Reported measurements

By experiment, one obtains for AgNO3 (I) a melting point of 483 K.
By experiment, one obtains for NbO (NaCl type with ordered vacancies) a melting point of 2210 K.